Q: What size of the valence band offset has been measured for CdTe ((100) face, room temperature deposit, not ordered, abrupt interface, with InSb)?
A: 0.87 eV.